Reported measurements

formula & method & ferroelectric Curie temperature [K] \\
\hline
BiFeO3 & experiment & 1143 \\